Measured properties

compound, source, work function [eV]
"W ((520) face, recrystallized drawn wire, 298 K)", measured, 4.55